{"formula": "MgRh0.75Fe1.25O4 (Fd-3m, polycrystal, spinel)", "source": "experimental", "Curie temperature [K]": 360}
{"formula": "CeCd (CsCl structure at room temperature)", "source": "experimental", "Curie temperature [K]": 16}
{"formula": "Sm3Fe5O12 (Ia-3d, garnet, ferrimagnetic Neel temperature)", "source": "experimental", "Curie temperature [K]": 578}
{"formula": "Fe5GeTe2 (film, 12 nm thick, MBE grown)", "source": "experimental", "Curie temperature [K]": 293}